Experiment gives La0.6Sr0.4Co0.2Fe0.8O3 (perovskite, oxygen-deficient, O3-delta) a linear thermal expansion coefficient of 15.3 10⁻⁶/K.

Experiments find that Al2TiO5 (ceramic, technical ceramic, not fully dense, 303 to 873 K) has a linear thermal expansion coefficient of 1 10⁻⁶/K.

Experiment gives LaS a linear thermal expansion coefficient of 11.5 10⁻⁶/K.

Experiments find that Ge (298 K) has a linear thermal expansion coefficient of 5.76 10⁻⁶/K.

Experiment gives NdBa0.5Sr0.5Co1.9Cu0.1O5.37 (P4/mmm, ceramic, tetragonal double perovskite, mean, in air, 308 to 473 K) a linear thermal expansion coefficient of 15.87 10⁻⁶/K.

Experiments find that Be2SiO4 (R-3, phenacite, along c, 313 K) has a linear thermal expansion coefficient of 3.79 10⁻⁶/K.

Experiment gives GaAs (F-43m, zincblende, 300 K) a linear thermal expansion coefficient of 6.6 10⁻⁶/K.

Experiments find that Ga (along b) has a linear thermal expansion coefficient of 31.5 10⁻⁶/K.